Experimental results

compound	melting point (experimental) [°C]
PuC (face-centred cubic, incongruent, peritectic decomposition; carbon-deficient PuC1-x)	1650
S (β, monoclinic)	119.2
Cu7GeS5I (cubic, incongruent)	955
Be (hcp)	1278
K2NbF7	730
PtTi	1830
RbCl	716
Tl2SnS3 (monoclinic, congruent)	426
Na2ZrSi2O7	1470
CuInTe2 (I-42d, chalcopyrite)	778
Ba(OH)2(H2O)8 (incongruent (peritectic))	78
U (γ)	1135